Experimental results

formula	Vickers hardness (measured) [GPa]
B4C (rhombohedral)	38
Al2O3 (ceramic, 99.7% pure, grain size 4 um)	20
Ge3N4 (Fd-3m, γ, spinel)	28
Pb (Fm-3m, fcc)	0.039
MgAl2O4 (500 gm load, approximate average over grain sizes, 298 K)	15
Co4Sb12 (polycrystal, skutterudite, hot-pressed)	3.35
Ni (HV5, 99.85% purity, after 10 dilatometer heating cycles)	0.664
GaP (50 g load)	9.4
Al2O3 (ceramic)	18
Si3N4 (ceramic, approximate)	19
Ni (polycrystal, spark plasma sintered at 850 C, 99.0% dense, 17 um grains)	1.01
Ti2AlC0.5N0.5 (polycrystal, 10 N load, 298 K)	5.5